compound, source, standard entropy [J/(mol K)]
Tl, measured, 64
"Li2SiO3 (Cmc21, orthorhombic, 298 K)", measured, 84
"HBO2 (β, 298 K)", measured, 38
"Cr (bcc, 298 K)", measured, 24